Laboratory data

Task: give the experimental result for CaF2 (Fm-3m, at 589 nm, fluorite, natural violet accessory mineral).
Answer: refractive index 1.434

Q: What refractive index has been measured for Zn(NH4)2(SO4)2(H2O)6 (P21/c, at 589 nm, greatest principal value)?
A: 1.499.

Q: What refractive index has been measured for HCa2Fe2Si5O15 (at 589 nm, babingtonite, greatest principal value)?
A: 1.753.

Q: What refractive index has been measured for KH2PO4 (at 589 nm, least principal value)?
A: 1.4681.

Q: What refractive index has been measured for Ca2MgSi2O7 (at 589 nm, akermanite, least principal value)?
A: 1.632.

Task: give the experimental result for SrHPO4 (at 589 nm, α, least principal value).
Answer: refractive index 1.593

Q: What refractive index has been measured for S (at 589 nm, α, orthorhombic, orthorhombic)?
A: 2.0377.

Q: What refractive index has been measured for CsGa(SO4)2(H2O)12 (at 589 nm, alum, relative to air, 290 to 295 K)?
A: 1.4649.

Task: give the experimental result for SrCO3 (at 589 nm, strontianite, greatest principal value).
Answer: refractive index 1.67

Task: give the experimental result for BaSe (at 675 nm).
Answer: refractive index 2.23

Q: What refractive index has been measured for KFe(SO4)2(H2O)12 (at 656 nm, alum, 280 to 284 K)?
A: 1.4784.

Task: give the experimental result for CaMg0.37Fe0.63Si2O6 (at 589 nm, monoclinic pyroxene, minor Al2O3, Fe2O3 and excess MgSiO3/FeSiO3 neglected in composition; averaged over similar samples, least principal value).
Answer: refractive index 1.6986

Task: give the experimental result for ZnS (at 589 nm, wurtzite).
Answer: refractive index 2.356

Q: What refractive index has been measured for ZrO2 (film, at 248 nm)?
A: 2.25.

Q: What refractive index has been measured for LaBGeO5 (at 589.3 nm, undoped, along c, 296 K)?
A: 1.8596.

Task: give the experimental result for SnO2 (at 589 nm, cassiterite, in the basal plane).
Answer: refractive index 1.997